{"formula": "ZnO (film, direct, 2% Al-doped, grown in O2, vacuum annealed, Tauc plot)", "source": "measured", "optical gap [eV]": 3.3}
{"formula": "Sr2MgWO6 (absorption onset, approximate)", "source": "measured", "optical gap [eV]": 3.6}
{"formula": "Pb(Mg0.33Nb0.67)0.66Ti0.34O3 (film, approximate, onset of imaginary permittivity, valence EELS)", "source": "measured", "optical gap [eV]": 3.5}
{"formula": "ZnO (film, Eu-doped, annealed at 400 C, on quartz, direct, optical absorption, 298 K)", "source": "measured", "optical gap [eV]": 3.24}
{"formula": "CrO3", "source": "measured", "optical gap [eV]": 2.0}
{"formula": "CuGaSe2 (300 K)", "source": "measured", "optical gap [eV]": 1.6}
{"formula": "Si0.93H0.07 (amorphous, film, a-Si:H, 7% H by SIMS, sputtered, optical transmission)", "source": "measured", "optical gap [eV]": 1.68}
{"formula": "CaTaO2N (powder, diffuse reflectance onset)", "source": "measured", "optical gap [eV]": 2.4}